Reported measurements

formula & method & standard entropy [J/(mol K)] \\
\hline
LaB6 (298 K) & experiment & 83 \\